composition	bulk modulus (experimental) [GPa]
RbCl (from single-crystal elastic constants, 300 K)	16
Au (polycrystal, hard-drawn)	169
RbI (8-coordinate, high-pressure phase)	16
Fe (300 K)	168
CaO	113
Al	76
Fe (ε, adiabatic, high-pressure phase, zero-pressure value, 300 K)	195
Fe (Im-3m, α (bcc), isothermal, pressure derivative assumed 4)	164
RbBr	14
Lu (P63/mmc, hcp, 300 K)	48
Al2O3 (adiabatic, 1800 K)	222
TmSe0.32Te0.68 (isothermal, initial value at zero pressure)	37
Sr (Fm-3m, fcc)	12
TeO2 (amorphous, 298 K)	32
Mn3Al2Si3O12 (Ia-3d, spessartine)	174
Ba2Si2TiO8 (fresnoite, adiabatic, constant electric field, 298 K)	57
PbF2 (Fm-3m, fluorite, adiabatic, from single-crystal elastic constants, 298 K)	60
HgSe (F-43m, zincblende)	50
MgAl2O4 (Fd-3m, spinel, isothermal, K' assumed 4)	194
Fe80B20 (amorphous, metallic glass, derived from measured elastic constants, 298 K)	141
Al2O3	247
Fe0.91O (Fm-3m, halite)	152
Al (99.996% purity)	76
(Mg0.2Fe0.8)3Al2Si3O12 (Ia-3d, almandite-pyrope (garnet), isothermal, K' fixed at 5.45, 298 K)	173
CdSe (P63mc)	53
C70 (monoclinic (mc), 236 K)	10
Ar (fcc, 0 K)	2.9
Fe (α, isothermal, 1058 K)	128
AlN (ceramic, hot pressed, 1% porosity)	201
SiO2 (amorphous, fused silica fibre)	33
Cu0.9519Al0.0481 (from single-crystal elastic constants, 298 K)	136
CrMgSi2O6 (P21/c, clinopyroxene P21/c)	112